Table 2. Bandgap of some solids
Material	$E_g$ (eV)
AgAlP2Se6	2.42
LiAl	0
AlPO4	8.1
URu2Al10	0